- GaAs (n-type, with Mo, 300 K): Schottky barrier for electrons (measured) 0.9 eV
- Si (n-type, PtSi formed by annealing at 300 C or above, with PtSi, 298 K): Schottky barrier for electrons (measured) 0.85 eV
- CdS (chemically prepared surface, with Pt, 298 K): Schottky barrier for electrons (measured) 1.2 eV
- GaAs (n-type, Au deposited at 300 K, with Au, 298 K): Schottky barrier for electrons (measured) 0.71 eV
- SiC (P63mc, 4H, n-type, contact annealed 400 C, RTA, with Ni): Schottky barrier for electrons (measured) 1.52 eV
- Si ((111) face, n-type, type A epitaxial interface, 7-fold coordinated, with NiSi2): Schottky barrier for electrons (measured) 0.65 eV
- TiO2 (approximate, after annealing in air at 250 C for 1 h, with Pt): Schottky barrier for electrons (measured) 0.9 eV
- GaAs (n-type, highest reported value, with Rh, 300 K): Schottky barrier for electrons (measured) 0.9 eV
- Si (n-type, with Ti): Schottky barrier for electrons (measured) 0.5 eV
- AlAs (n-type, highest reported value, with Au, 300 K): Schottky barrier for electrons (measured) 1.2 eV
- ZrO2 ((001) face, cubic, yttria-stabilised, no interlayer, from gap 5.80 eV minus hole barrier, with Ni): Schottky barrier for electrons (measured) 3.2 eV
- ZnO (O-polar face, with Ag): Schottky barrier for electrons (measured) 0.77 eV
- GaAs (n-type FET channel, I-V fit with barrier replaced by V_B/n, ideality factor 1.125, with Al, 300 K): Schottky barrier for electrons (measured) 0.796 eV
- Si ((100) face, n-type, zero-field barrier, contact annealed at 300 C for 1 h, with Ir, 298 K): Schottky barrier for electrons (measured) 0.93 eV
- GaP (with Mo, 300 K): Schottky barrier for electrons (measured) 1.13 eV
- CdS (with Au): Schottky barrier for electrons (measured) 0.8 eV